{"formula": "Ti2O3 (R-3c, corundum, 298 K)", "source": "experimental", "density [g/cm³]": 4.574}
{"formula": "K3Ir(NO2)6 (Fm-3m)", "source": "experimental", "density [g/cm³]": 3.297}
{"formula": "Pb2(TeO3)(SO4) (adanite, monoclinic, calculated from X-ray cell)", "source": "experimental", "density [g/cm³]": 6.596}
{"formula": "NH4H2PO4 (specific gravity 60/60 F, 289 K)", "source": "experimental", "density [g/cm³]": 1.803}
{"formula": "(NH4)2H6CeMo12O42(H2O)12 (R-3, X-ray density)", "source": "experimental", "density [g/cm³]": 3.3}
{"formula": "KAlSi3O8 (orthoclase, specific gravity)", "source": "experimental", "density [g/cm³]": 2.56}
{"formula": "Pb2SO4SeO4 (olsacherite, specific gravity)", "source": "experimental", "density [g/cm³]": 6.55}
{"formula": "YbAl3(BO3)4", "source": "experimental", "density [g/cm³]": 4.574}
{"formula": "MgSiO3 (β monoclinic pyroxene, 298 K)", "source": "experimental", "density [g/cm³]": 3.183}
{"formula": "Al2SiO5 (sillimanite, printed as specific gravity of mineral)", "source": "experimental", "density [g/cm³]": 3.2}
{"formula": "K3Na(SO4)2", "source": "experimental", "density [g/cm³]": 2.7}
{"formula": "Pb (chemical lead grade)", "source": "experimental", "density [g/cm³]": 11.35}
{"formula": "Yb2(SO4)3(H2O)8 (C2/c, X-ray density)", "source": "experimental", "density [g/cm³]": 3.27}
{"formula": "Zn4Si2O7(OH)2(H2O) (hemimorphite, mineral specific gravity)", "source": "experimental", "density [g/cm³]": 3.45}
{"formula": "Mn (Fm-3m, γ, ccp, 1373 K)", "source": "experimental", "density [g/cm³]": 6.368}
{"formula": "Hg3S2SiF6 (β, hexagonal, calculated from lattice parameters)", "source": "experimental", "density [g/cm³]": 6.82}
{"formula": "LiMnInF6 (hexagonal, LiFeInF6 type, directly measured density)", "source": "experimental", "density [g/cm³]": 4.45}
{"formula": "Cu (polycrystal, standard annealed copper wire, 293 K)", "source": "experimental", "density [g/cm³]": 8.89}
{"formula": "NiCO3 (rhombohedral)", "source": "experimental", "density [g/cm³]": 4.39}
{"formula": "MnCO3 (rhodochrosite, specific gravity of mineral)", "source": "experimental", "density [g/cm³]": 3.7}
{"formula": "BaO2 (tetragonal)", "source": "experimental", "density [g/cm³]": 5.43}
{"formula": "Ca2Ba(CO3)2F2 (Cmcm, podlesnoite, calculated from X-ray cell)", "source": "experimental", "density [g/cm³]": 3.6}
{"formula": "BeAl2O4 (chrysoberyl)", "source": "experimental", "density [g/cm³]": 3.75}
{"formula": "Eu0.556Mg0.67Al10.33O17 (β''-Al2O3)", "source": "experimental", "density [g/cm³]": 3.566}